Measured properties

By experiment, one obtains for GdMnO3 (approximate, from low-temperature specific heat, calorimetric) a Debye temperature of 474 K.
Measurements on Al2O3 (α (sapphire), effective value for Al sublattice, from room-temperature B-value, for Al, diffraction, 298 K) yield a Debye temperature of 890 K.
By experiment, one obtains for Nd (low-temperature limit, approximate) a Debye temperature of 140 K.
By experiment, one obtains for LuH2 a Debye temperature of 361 K.
Measurements on Zr (moderate-temperature value) yield a Debye temperature of 250 K.
Measurements on Te (from specific heat at T near half the Debye temperature, calorimetric) yield a Debye temperature of 130 K.
Measurements on Pt (from the -2 moment of the phonon spectrum (Debye-Waller type)) yield a Debye temperature of 236 K.
By experiment, one obtains for Mg (from data between one third of the Debye temperature and the Debye temperature, resistivity) a Debye temperature of 340 K.
Measurements on Yb (limiting value at 0 K; ultrasonic or calorimetric, not stated which) yield a Debye temperature of 118.1 K.
By experiment, one obtains for La80Ga20 (amorphous, metallic glass, calorimetric) a Debye temperature of 109.6 K.
By experiment, one obtains for Tl (Debye fit near T/theta = 0.3, calorimetric) a Debye temperature of 78.5 K.
Measurements on Na (low-temperature limit; bcc possibly partly transformed to hcp, calorimetric) yield a Debye temperature of 158 K.
By experiment, one obtains for Tc a Debye temperature of 411 K.
By experiment, one obtains for ZrB12 (Fm-3m, UB12 type, resistivity) a Debye temperature of 300 K.
Measurements on InAs (F-43m, zincblende) yield a Debye temperature of 262 K.
By experiment, one obtains for RbI a Debye temperature of 120 K.